The energy gap is 0.81 eV for Ag₂SnSe₃ and 0 eV for Nb₆Sn₅.